{"formula": "Nb (at 506 nm)", "source": "measured", "extinction coefficient": 2.9}
{"formula": "GaAs (at 100000 nm)", "source": "measured", "extinction coefficient": 0.00278}
{"formula": "SiO2 (amorphous, at 6000 nm, fused quartz)", "source": "measured", "extinction coefficient": 0.0055}
{"formula": "TiO2 (film, at 515 nm, evaporated from TiO, ionized oxygen, absorption only)", "source": "measured", "extinction coefficient": 0.00055}
{"formula": "Cr (at 124 nm)", "source": "measured", "extinction coefficient": 0.73}
{"formula": "SiC (at 10600 nm)", "source": "measured", "extinction coefficient": 1.21}
{"formula": "ZnS (at 121.6 nm)", "source": "measured", "extinction coefficient": 1}
{"formula": "CoSi2 (Fm-3m, film, at 1550 nm, fluorite, epitaxial MBE film)", "source": "measured", "extinction coefficient": 7.561}
{"formula": "Al2O3 (film, at 193 nm, ion beam sputtered, packing density 1.0)", "source": "measured", "extinction coefficient": 0.004}
{"formula": "AuInTe2 (amorphous, film, at 650 nm)", "source": "measured", "extinction coefficient": 1.1}
{"formula": "Na (film, at 254 nm, 298 K)", "source": "measured", "extinction coefficient": 0.621}
{"formula": "GaP (at 20000 nm)", "source": "measured", "extinction coefficient": 0.00716}
{"formula": "PbTe (at 248 nm)", "source": "measured", "extinction coefficient": 1}
{"formula": "Nb (at 1600 nm, bulk sample)", "source": "measured", "extinction coefficient": 7.13}
{"formula": "InSb (at 9537 nm)", "source": "measured", "extinction coefficient": 0.00091}
{"formula": "As2Se3 (at 20000 nm, along c)", "source": "measured", "extinction coefficient": 0.0018}
{"formula": "Ti (film, at 2500 nm, indicative, varies with preparation)", "source": "measured", "extinction coefficient": 5.39}
{"formula": "Al (film, at 590.4 nm, evaporated in ultrahigh vacuum, unoxidized, composite data, 298 K)", "source": "measured", "extinction coefficient": 7.15}
{"formula": "GaP (at 84960 nm)", "source": "measured", "extinction coefficient": 0.00365}
{"formula": "Ag (at 633 nm)", "source": "measured", "extinction coefficient": 4}
{"formula": "Ag (at 589.3 nm)", "source": "measured", "extinction coefficient": 3.638}
{"formula": "Ag (film, at 578 nm, sputtered)", "source": "measured", "extinction coefficient": 3.34}
{"formula": "Fe (at 150 nm, 298 K)", "source": "measured", "extinction coefficient": 1.18}
{"formula": "Au (film, at 600 nm, thick annealed film)", "source": "measured", "extinction coefficient": 3.5}